Experimental results

- UAs (Fm-3m, NaCl type, type f1 magnetic phase, for U): ordered moment (experimental) 1.9 μB
- FeTe (for Fe): ordered moment (experimental) 2 μB
- UNi2Al3 (incommensurate spin-density-wave order, for U): ordered moment (experimental) 0.24 μB
- NdMnO3 (powder, orthorhombic perovskite, A-type antiferromagnetic Mn order, for Mn, 2 K): ordered moment (experimental) 4.1 μB